Measured properties

compound, source, Debye temperature [K]
"Np (Pnma, α)", measured, 188
NaBr, measured, 225
"Pd (approximate, calorimetric, 1.2 to 4.2 K)", measured, 275
Pb (low temperature limit), measured, 105
"Mo (low-temperature limit, calorimetric)", measured, 423
"Cu3Au (disordered, calorimetric)", measured, 269
ZnCu, measured, 299
"Pr (from specific heat at T near half the Debye temperature, calorimetric)", measured, 120
"Hg (solid, low temperature, calorimetric)", measured, 75
"Tl (hexagonal, approximate)", measured, 88
"Tm2O3 (Ia-3, polycrystal, Mn2O3 type, 96% dense, elastic, 293 K)", measured, 365.6
"YbCu2Si2 (from T^3 term at 10-14 K, includes 4f electronic contribution, calorimetric)", measured, 334